Trinickel phosphide (Ni₃P) is a metal ($E_g$ = 0 eV). Boron subphosphide is a wide-gap material whose gap is around 3.3 eV.